composition & method & optical gap [eV] \\
\hline
CdS (film, cadmium nitrate bath, high ammonium nitrate concentration, chemical bath deposition) & experiment & 2.25 \\
WO3 (powder, diffuse reflectance Tauc plot, 298 K) & experiment & 2.83 \\
AgSbSe2 (Fm-3m, film, NaCl structure, approximate value, p-type, thermally evaporated) & experiment & 1.0 \\
ZnO (P63mc, film, wurtzite, direct, approximate value, spray-pyrolysed film, Tauc plot) & experiment & 3.3 \\
Ag2Cu2O3 (film, direct transitions assumed, nanocrystalline single-phase sputtered film, -60 V substrate bias, Tauc plot) & experiment & 1.92 \\
IrS3 (polycrystal, defect pyrite, trigonal distortion) & experiment & 2.0 \\
C (amorphous, film, diamond-like amorphous carbon, pulsed laser-arc, deposited at 23 C, >80% sp3) & experiment & 2.0 \\
CuInTe2 (direct, p-type, optical absorption, 298 K) & experiment & 0.94 \\
CdS (film, hexagonal, direct, chemical bath deposited, annealed in air with CdCl2, average over bath pH 8.3-10.5, Tauc plot) & experiment & 2.31 \\
Si (amorphous, film, a-Si:H, hydrogenated, undoped, capacitive glow discharge, -50 V bias, optical absorption, 298 K) & experiment & 1.53 \\
Si0.70Ge0.30 (amorphous, film, hydrogenated (a-Si1-xGex:H)) & experiment & 1.5 \\
ZnO (film, hexagonal, direct, pulsed laser deposited, as-deposited at RT, Tauc plot) & experiment & 3.0 \\
CdS (approximate optical threshold, optical absorption, 298 K) & experiment & 2.4 \\
Cu2ZnSn(S0.35Se0.65)4 (film, kesterite, solar cell absorber, S/(S+Se) ratio by EDS, external quantum efficiency) & experiment & 1.16 \\
In2O3 (film, direct allowed, 120 nm thick, annealed at 300 C, Tauc plot) & experiment & 3.71 \\
ZnO (P63mc, film, wurtzite, UV-Vis transmission) & experiment & 3.34 \\
GaP (300 K) & experiment & 2.2 \\
Cu2S (edge absorption) & experiment & 1.25 \\
PbTe (n-type, Sb-doped, about 4E19 cm-3 electrons, infrared absorption, 298 K) & experiment & 0.27 \\
Si (amorphous, film, hydrogenated a-Si:H, deposited at 120 C) & experiment & 1.92 \\
ZnO (P63mc, film, wurtzite, undoped, annealed at 500 C, UV-Vis transmittance) & experiment & 3.19 \\
Zn2In2O5 (film, polycrystalline transparent conducting film, sputtered at 350 C) & experiment & 2.9 \\
NiO (film, direct, Al-doped, 6.7 at.% Al, annealed 400 C, transmittance Tauc plot) & experiment & 3.66 \\
NaBi0.08Ta0.92O3 (diffuse reflectance) & experiment & 2.88 \\
Si (Fd-3m, diamond) & experiment & 1.12 \\
ZnO (approximate value) & experiment & 3.34 \\
NiO (film, 20 nm thick, HiPIMS with 15 µs pulses, UV-Vis-NIR spectrophotometry, 298 K) & experiment & 4.09 \\
In2O3 (film, 8.2e+20 carriers per cm³, Sn-doped (ITO), direct, from alpha^2 plot, Burstein-Moss shifted, approximate, optical absorption) & experiment & 4.2 \\
Si (amorphous, film, Tauc gap, RF-sputtered at high Ar pressure, Tauc plot) & experiment & 1.43 \\
CdS (film, cadmium nitrate bath, before raising ammonium nitrate concentration, chemical bath deposition) & experiment & 2.4 \\
CuInSe2 (film, direct, Tauc plot, film with small amounts of secondary phases, optical absorption, 298 K) & experiment & 1.06 \\
BaTiO3 (UV-vis absorption) & experiment & 3.15 \\